Reported measurements

- ZrBe13 (mean, 80-2700 F, 300 to 1755 K): linear thermal expansion coefficient (experimental) 18 10⁻⁶/K
- B (crystalline, 293 to 1023 K): linear thermal expansion coefficient (experimental) 8.3 10⁻⁶/K
- TiB2 (hexagonal): linear thermal expansion coefficient (experimental) 5.9 10⁻⁶/K
- In0.64Tl0.36 (50 wt% In, well-annealed alloy, provisional values, 293 K): linear thermal expansion coefficient (experimental) 27 10⁻⁶/K
- GaPO4 (powder, low-cristobalite, along b): linear thermal expansion coefficient (experimental) 20 10⁻⁶/K
- Ir (Fm-3m, fcc (A1)): linear thermal expansion coefficient (experimental) 6.6 10⁻⁶/K
- KAlSi2O6 (keatite type, along c, 293 to 1073 K): linear thermal expansion coefficient (experimental) 1.3 10⁻⁶/K
- CaWO4 (I41/a, scheelite, along a): linear thermal expansion coefficient (experimental) 11 10⁻⁶/K
- Gd3Sc2Ga3O12 (Ia-3d, garnet): linear thermal expansion coefficient (experimental) 8 10⁻⁶/K
- LiAlSiO4 (β-eucryptite, along a): linear thermal expansion coefficient (experimental) 7.8 10⁻⁶/K
- WO3 (573 to 973 K): linear thermal expansion coefficient (experimental) 11 10⁻⁶/K
- ZrB2 (mean coefficient): linear thermal expansion coefficient (experimental) 8 10⁻⁶/K
- Fe2B (along [001], 293 to 1073 K): linear thermal expansion coefficient (experimental) 8.9 10⁻⁶/K
- Pr (P63/mmc, polycrystal, double c.p.h., 100 K): linear thermal expansion coefficient (experimental) 5.8 10⁻⁶/K
- B (amorphous, CVD fibre on tungsten core): linear thermal expansion coefficient (experimental) 4.5 10⁻⁶/K
- Sc (along a, 293 K): linear thermal expansion coefficient (experimental) 7.6 10⁻⁶/K
- Al2O3 (R-3c, α, corundum): linear thermal expansion coefficient (experimental) 8 10⁻⁶/K
- CaCO3 (R-3c, calcite, along c, 313 K): linear thermal expansion coefficient (experimental) 27 10⁻⁶/K
- Pu (Im-3m, ε (bcc), 763 to 823 K): linear thermal expansion coefficient (experimental) 36 10⁻⁶/K
- OsO2 (P42/mnm, rutile, in the basal plane, 298 K): linear thermal expansion coefficient (experimental) 2.1 10⁻⁶/K
- Ti (873 K): linear thermal expansion coefficient (experimental) 9.7 10⁻⁶/K
- Cu0.903Zn0.097 (10 wt% Zn): linear thermal expansion coefficient (experimental) 18 10⁻⁶/K
- Co (P63/mmc, hcp, in the basal plane, 293 K): linear thermal expansion coefficient (experimental) 11 10⁻⁶/K
- KIO4 (I41/a, powder, scheelite, in the basal plane, 303 K): linear thermal expansion coefficient (experimental) 25 10⁻⁶/K
- V (bcc): linear thermal expansion coefficient (experimental) 7.8 10⁻⁶/K
- Al2O3 (ceramic, 99% alumina, 298 to 673 K): linear thermal expansion coefficient (experimental) 7.1 10⁻⁶/K
- Fe (mean, mostly over 0-100 C): linear thermal expansion coefficient (experimental) 12 10⁻⁶/K
- SrTiO3 (mean up to 1000 C): linear thermal expansion coefficient (experimental) 11 10⁻⁶/K
- V (polycrystal, 90 to 273 K): linear thermal expansion coefficient (experimental) 6.6 10⁻⁶/K
- SiO2 (amorphous, fused silica, fibre): linear thermal expansion coefficient (experimental) 0.54 10⁻⁶/K
- Cu (298 K): linear thermal expansion coefficient (experimental) 17 10⁻⁶/K
- C (cubic, 300 K): linear thermal expansion coefficient (experimental) 1 10⁻⁶/K